Laboratory data

## Ni0.53Fe2.43O4 (spinel, Fe2+ sextet, site not settled, for Fe, 285 K)
Measured results
hyperfine field: 470 kOe

## Pd2MnSb (Fm-3m, powder, L2_1, Sb site, approximate value, for Sb)
Measured results
hyperfine field: 600 kOe

## Fe2O3 (for Fe)
Measured results
hyperfine field: 540 kOe

## FeCl2 (R-3m, CdCl2 type, for Fe, 4.2 K)
Measured results
hyperfine field: 4 kOe

## MnAs (for Mn, 77 K)
Measured results
hyperfine field: 222.7 kOe

## V7O13 (at dilute 57Fe dopant, 1 at.%, for Fe, 4.2 K)
Measured results
hyperfine field: 440 kOe

## CuCr2Se4 (Fd-3m, spinel, for Cu, 4.2 K)
Measured results
hyperfine field: 72.1 kOe

## Mn0.43Fe2.57O4 (for Fe)
Measured results
hyperfine field: 472 kOe

## Sr2FeMoO6 (polycrystal, tetragonal double perovskite, third component, strongly disordered, annealed 960 C, for Fe, 10 K)
Measured results
hyperfine field: 522 kOe

## ErNiCo (extrapolated to 0 K, for Er, 0 K)
Measured results
hyperfine field: 7830 kOe

## TbFeO3 (orthoferrite, extrapolated to 0 K, for Fe)
Measured results
hyperfine field: 550 kOe

## Fe (at dilute 191Ir impurity in iron metal, for Ir)
Measured results
hyperfine field: 1557 kOe

## MnTiO3 (R-3, ilmenite, Fe2+ dopant in host, for Fe, 4.2 K)
Measured results
hyperfine field: 33 kOe

## FeSO4 (at liquid helium temperature, for Fe)
Measured results
hyperfine field: 185 kOe

## V2O3 (polycrystal, 57Fe-doped sample, for Fe, 77 K)
Measured results
hyperfine field: 387 kOe

## Fe3O4 (Fd-3m, spinel, B-site Fe2.5+, surface layers of bulk sample, for Fe)
Measured results
hyperfine field: 458.3 kOe

## MnAs (for As, 0 K)
Measured results
hyperfine field: 286 kOe

## FeGe2 (I4/mcm, CuAl2 type, for Fe)
Measured results
hyperfine field: 148 kOe

## FeOOH (Pnma, goethite, for Fe, 300 K)
Measured results
hyperfine field: 384 kOe

## Fe2.38Cr0.62O4 (Fd-3m, spinel, octahedral Fe2.5+, for Fe, 298 K)
Measured results
hyperfine field: 420 kOe

## Fe5Sn3 (P63/mmc, B8_2 type, for Sn, 77 K)
Measured results
hyperfine field: 74 kOe

## Fe3O4 (Fd-3m, magnetite, octahedral B site, for Fe, 296 K)
Measured results
hyperfine field: 460.7 kOe

## GdFe2 (for Gd, 4.2 K)
Measured results
hyperfine field: 434.8 kOe

## Li0.5Fe2.5O4 (disordered, Fe3+, for Fe, 298 K)
Measured results
hyperfine field: 510 kOe

## Fe2.25Mn0.75Si (A,C site, first of three resolved fields, for Fe, 77 K)
Measured results
hyperfine field: 158 kOe

## Y(Mn0.4Fe0.6)12 (I4/mmm, 8f site, for Fe, 78 K)
Measured results
hyperfine field: 81 kOe

## Fe3O4 (magnetite, stoichiometric, sextet with 34.4% of area, for Fe, 298 K)
Measured results
hyperfine field: 491 kOe

## Th2Fe17 (18h site average, for Fe, 85 K)
Measured results
hyperfine field: 235 kOe

## Fe3O4 (for Fe)
Measured results
hyperfine field: 473 kOe

## Fe5C2 (powder, χ-carbide, site II, phase in used catalyst, for Fe, 77 K)
Measured results
hyperfine field: 240 kOe

## Cu0.45Ni0.55 (at 57Fe probe nuclei, for Fe, 0 K)
Measured results
hyperfine field: 246 kOe

## Zn0.256Mn0.679Fe2.066O4 (Fd-3m, ceramic, spinel, octahedral B site, sextet B0; minor oxide additives, for Fe, 298 K)
Measured results
hyperfine field: 418.8 kOe